compound, source, heat capacity [J/(mol K)]
NaClO4 (298.15 K), experimental, 110.4
ZrSiO4 (298.15 K), experimental, 98.6